La1.85Sr0.15Cu0.97Ni0.03O4 (onset, oxygen content 4-y) was studied experimentally, and its superconducting temperature equals 17 K.

As measured, TlBa2Ca2Cu3O9 (Tl-1223, nominal formula, oxygen content slightly off-stoichiometric (y unspecified)) is found to have a superconducting temperature of 118 K.

Sr2Sc0.4Ti0.6FeAsO3 (onset) was studied experimentally, and its superconducting temperature equals 45 K.

Pd0.70Ag0.30H0.85 was studied experimentally, and its superconducting temperature equals 15 K.

ZrN was studied experimentally, and its superconducting temperature equals 10 K.

As measured, Ga (Cmce, A11) is found to have a superconducting temperature of 1.1 K.

As measured, MgB2 (at 50% of normal-state resistance) is found to have a superconducting temperature of 39 K.

NbN (Fm-3m, film, B1, approximate, junction base electrode) was studied experimentally, and its superconducting temperature equals 16 K.

TlMg was studied experimentally, and its superconducting temperature equals 2.8 K.

As measured, Mo6Se8Tl (Mo6PbS8 type) is found to have a superconducting temperature of 12 K.

As measured, U2PtC2 is found to have a superconducting temperature of 1.4 K.

SrRh2 (Laves) was studied experimentally, and its superconducting temperature equals 6.2 K.

As measured, Ca10Ir4As8(Fe1.92Ir0.08As2)5 (P4/n, 10-4-8 type, tetragonal, Ir content x given as 0.07-0.08) is found to have a superconducting temperature of 16 K.

Nd1.85Ce0.15CuO4 (oxygen content 4-delta; optimally annealed, sample B) was studied experimentally, and its superconducting temperature equals 24 K.

ErBa2Cu3O7.02 (Pmmm, orthorhombic) was studied experimentally, and its superconducting temperature equals 90 K.

Sn (bulk) was studied experimentally, and its superconducting temperature equals 3.7 K.

As measured, Y2C3 is found to have a superconducting temperature of 18 K.

As measured, IrOsY (Fd-3m, C15) is found to have a superconducting temperature of 2.6 K.

NbSe2 (monolayer, 2H, CVD-grown monolayer) was studied experimentally, and its superconducting temperature equals 1 K.

As measured, Sr(Pd0.8Rh0.2)2Ge2 (I4/mmm, ThCr2Si2 type) is found to have a superconducting temperature of 2.5 K.

As measured, YBa2Cu3O7 (oxygen deficiency y about 0) is found to have a superconducting temperature of 92 K.

As measured, Nb0.494Zr0.277Mo0.229 (Im-3m, polycrystal, bcc β solid solution, quenched) is found to have a superconducting temperature of 5.3 K.

Al5Nb34V5Zr31Ti25 (Im-3m, polycrystal, bcc, arc-melted, nominal composition) was studied experimentally, and its superconducting temperature equals 6.2 K.

As measured, YBa0.75Sr1.25Cu3O7 (zero resistance, nominal composition) is found to have a superconducting temperature of 80 K.

As measured, Tm1.2Mo6S8 (R-3, Chevrel) is found to have a superconducting temperature of 2.1 K.

TlBa2Ca3Cu4O11 (tetragonal, maximum reported Tc) was studied experimentally, and its superconducting temperature equals 127 K.

Mo (amorphous, film, evaporated onto cooled substrate) was studied experimentally, and its superconducting temperature equals 8.2 K.

As measured, SmFeAsO0.75F0.25 (P4/nmm, powder, ZrCuAsSi type) is found to have a superconducting temperature of 50 K.

Cu2Mo6O2S6 (Mo6PbS8 type, hR15) was studied experimentally, and its superconducting temperature equals 9 K.

As measured, Mo21Re22Ru27Pd14Pt17C30 (fcc) is found to have a superconducting temperature of 1.8 K.

CeCu2Si2 (zero field, crystal #2, coincides with magnetic ordering) was studied experimentally, and its superconducting temperature equals 0.68 K.

URu2Si2 (tetragonal, approximate onset) was studied experimentally, and its superconducting temperature equals 1.1 K.